Values from experiment

composition	spontaneous polarisation (lab-measured) [μC/cm²]
BiFeO3 (maximum value over temperature)	100